[experimental] GaAs (amorphous, film, sputtered amorphous GaAs (51% As) on n-type crystalline Si, abrupt junction assumed, with Si, 298 K): size of the valence band offset = 0.21 eV
[experimental] InN (with GaN): size of the valence band offset = 1.1 eV
[experimental] Ga0.5In0.5P (lattice-matched, with GaAs, GaAs's edge is higher): size of the valence band offset = 0.3 eV
[experimental] SiO2 (jet vapour deposited SiO2, with GaN, GaN's edge is higher): size of the valence band offset = 3.2 eV
[experimental] ZnO (TiO2 is anatase, with TiO2, ZnO's edge is higher): size of the valence band offset = 0.57 eV
[experimental] AlAs (AlAs on Ge(100), with Ge): size of the valence band offset = 0.78 eV
[experimental] AlSb (with GaSb, GaSb's edge is higher, 300 K): size of the valence band offset = 0.4 eV
[experimental] Ga2O3 (SiO2 by ALD, with SiO2, Ga2O3's edge is higher): size of the valence band offset = 1.2 eV
[experimental] ZnSe ((110) face, annealed crystalline ZnSe on GaAs(110), with GaAs, GaAs's edge is higher): size of the valence band offset = 1.1 eV
[experimental] AlAs (with GaAs, GaAs's edge is higher): size of the valence band offset = 0.5 eV
[experimental] CdTe (approximate; two reports disagree on sign, with ZnTe): size of the valence band offset = 0.1 eV
[experimental] GaN (P63mc, wurtzite, nonpolar sidewall of thick nanorod heterostructure, polarisation-free, with AlN, GaN's edge is higher): size of the valence band offset = 0.6 eV
[experimental] Al2O3 (film, with Si, Si's edge is higher): size of the valence band offset = 3.8 eV
[experimental] SiO2 (amorphous, film, PECVD SiO2, with Ga2O3, Ga2O3's edge is higher): size of the valence band offset = 1 eV
[experimental] (La2O3)0.5(SiO2)0.5 (film, pulsed laser deposited film, with GaN, GaN's edge is higher): size of the valence band offset = 0.9 eV
[experimental] SiO2 (amorphous, film, (100) face, ultra-cleanly prepared oxide, unannealed, with Si): size of the valence band offset = 4.5 eV